Values from experiment

| formula | reflectance [%], lab-measured |
|---|---|
| PbSnS2 (Pnma, at 580 nm, teallite, R1, polished section) | 43 |